Laboratory data

formula	thermal conductivity (lab-measured) [W/(m K)]
MgAl2O4 (polycrystal, 298 K)	16